By experiment, one obtains for K2PtI6 (cubic, 298 K) a density of 4.963 g/cm³.
By experiment, one obtains for Na6Mg(SO4)4 (vanthoffite) a density of 2.694 g/cm³.
Measurements on La (β fcc, 533 K) yield a density of 6.155 g/cm³.
By experiment, one obtains for ReF6 (cubic) a density of 4.06 g/cm³.
Measurements on AlB2 yield a density of 3.2 g/cm³.
By experiment, one obtains for MnFe2O4 (Fd-3m, spinel, calculated from cell) a density of 4.989 g/cm³.
Measurements on Ca3Al2(O4H4)3 (katoite (hydrogrossular)) yield a density of 2.52 g/cm³.
Measurements on Cu2ZnGeSe4 (tetragonal) yield a density of 5.5 g/cm³.